Values from experiment

MgFe2Ti3O10 (Cmcm, kennedyite) by measurement -> density 4070 kg/m³
Cu (polycrystal, nonporous, unidirectionally solidified) by measurement -> density 8904 kg/m³